Measured properties

Ba2SmCu3O7 (orthorhombic 1-2-3 perovskite, transition midpoint; oxygen content printed as 6+x, O7 nominal) by measurement -> superconducting temperature 85 K